LaRh3B2 (P6/mmm, CeCo3B2 type) | measured | superconducting temperature 2.7 K
Nb3Ge (zero-disorder value) | measured | superconducting temperature 22 K
Hg (solid, isotopically enriched, average mass 199.5) | measured | superconducting temperature 4.2 K
SnMo6S8 (Chevrel phase) | measured | superconducting temperature 12 K